According to lab measurements, V3Ga has a superconducting temperature of 14 K. According to lab measurements, InN (film, hexagonal) has a superconducting temperature of 1.5 K. According to lab measurements, MoC (η) has a superconducting temperature of 7.6 K. In the laboratory, Ti0.5Mo0.5 (Im-3m, polycrystal, β, quenched from 1100 °C) shows a superconducting temperature of 1.8 K. According to lab measurements, Bi2Sr2CaCu2O8 (Bi-2212, orthorhombic, approximate value) has a superconducting temperature of 85 K. According to lab measurements, La (α) has a superconducting temperature of 5 K. According to lab measurements, LaMo6S8 (Chevrel phase) has a superconducting temperature of 5.8 K. According to lab measurements, Bi2Sr2CaCu2O8 (approximate value) has a superconducting temperature of 85 K. In the laboratory, Tl2Ba2CuO6 (Tl-2201) shows a superconducting temperature of 92 K. According to lab measurements, Th2C3 (I-43d, Pu2C3 type, high-pressure synthesized) has a superconducting temperature of 4.1 K. In the laboratory, GeZr3 (Ti3P type, tP32) shows a superconducting temperature of 0.4 K. In the laboratory, Tc shows a superconducting temperature of 7.9 K. In the laboratory, NbO (ordered defect NaCl) shows a superconducting temperature of 1.5 K. In the laboratory, Pd2SnY shows a superconducting temperature of 4.9 K. According to lab measurements, Li4CsC60 (18% superconducting fraction) has a superconducting temperature of 8 K. In the laboratory, PtGa2 (Fm-3m, CaF2 type) shows a superconducting temperature of 1.8 K. According to lab measurements, Ti (film, α, maximum reported for thin films) has a superconducting temperature of 1.3 K. In the laboratory, Tl2Ba2Ca2Cu3O10 (Tl-2223) shows a superconducting temperature of 117 K. In the laboratory, PdH0.96 shows a superconducting temperature of 6.3 K. In the laboratory, LaAg (Pm-3m, polycrystal, CsCl type) shows a superconducting temperature of 1.1 K. In the laboratory, CeCu2Si2 (in 2 T magnetic field, AS-type crystal, approximate) shows a superconducting temperature of 0.3 K. According to lab measurements, Ta55Rh45 (amorphous) has a superconducting temperature of 3.4 K. According to lab measurements, MoN (Fm-3m, film, B1 (rock-salt), onset, highest of sputtered films, N-vacancies and interstitials present) has a superconducting temperature of 13 K. In the laboratory, HgBa2Ca2Cu3O8 (optimal doping) shows a superconducting temperature of 133 K.